Task: give the experimental result for Fe (listed at 100 °C, possibly mean from 0 °C, 373 K).
Answer: linear thermal expansion coefficient 12 10⁻⁶/K

Q: What linear thermal expansion coefficient has been measured for Au0.525Cd0.475 (β' (orthorhombic), along a, 293 to 318 K)?
A: 216 10⁻⁶/K.

Q: What linear thermal expansion coefficient has been measured for Zn (P63/mmc, hcp, in the basal plane, 300 K)?
A: 13 10⁻⁶/K.

Task: give the experimental result for CdS (polycrystal, chemical vapour deposited).
Answer: linear thermal expansion coefficient 3 10⁻⁶/K

Task: give the experimental result for Cr.
Answer: linear thermal expansion coefficient 5.9 10⁻⁶/K

Task: give the experimental result for I2 (orthorhombic, 293 K).
Answer: linear thermal expansion coefficient 93 10⁻⁶/K

Task: give the experimental result for TiN.
Answer: linear thermal expansion coefficient 8 10⁻⁶/K

Q: What linear thermal expansion coefficient has been measured for SiC (F-43m, β)?
A: 4.3 10⁻⁶/K.

Q: What linear thermal expansion coefficient has been measured for LiAlSiO4 (β-eucryptite, along c, 293 to 1273 K)?
A: -18 10⁻⁶/K.

Task: give the experimental result for TiO2 (P42/mnm, rutile, along a, 1173 K).
Answer: linear thermal expansion coefficient 8.7 10⁻⁶/K

Q: What linear thermal expansion coefficient has been measured for Cd (along c, 100 K)?
A: 60 10⁻⁶/K.

Q: What linear thermal expansion coefficient has been measured for NbC (Fm-3m, NaCl type, 273 to 1273 K)?
A: 7 10⁻⁶/K.